Measured properties

composition	solid solubility (measured) [per cm³]
Si (for Sn, 1373 K)	5e+19
Si (at the melting point, approximate, for N, 1693 K)	5e+15